composition & method & defect level below the conduction band [meV] \\
\hline
GaP (donor, P site, optical ionisation energy, for S) & experiment & 110.5 \\
GaP (isoelectronic trap, electron binding energy, ground state, for N-N pair, NN4 (220)) & experiment & 18 \\
ZnO (donor, for Al) & experiment & 53 \\
Si (double donor, 0/+, isolated, ground state 1s(A1), for Te) & experiment & 198.8 \\
SiC (P63mc, 6H, donor, deeper level (ED2), for N) & experiment & 130 \\
SiC (P63mc, film, 6H, donor, hexagonal site, Al-doped epilayer implanted with P, for P) & experiment & 80 \\
GaAs (deep acceptor, O on As site (EL-0), for O) & experiment & 825 \\
Si (substitutional donor, +/0, for P) & experiment & 45.3 \\